Experiment gives LiFePO4 (powder, triphylite, uncharged battery cathode) a unit cell of a = 6.016 Å, b = 10.392 Å, c = 4.721 Å.

Experiment gives NdCuSn (P63/mmc, CaIn2 type) a unit cell of a = 4.562 Å, c = 7.614 Å.

Experiments find that Y2O3 (body-centred cubic) has a unit cell of a = 10.604 Å.

Experiment gives UAl2Ge2 (cubic, partly disordered AuCu3 type) a unit cell of a = 4.217 Å.